The band gap is 0 eV for CeGa2, 2.37 eV for PbGa2GeS6, 1.2 eV for ZnGaTe2 and 5.6 eV for lithium metagallate.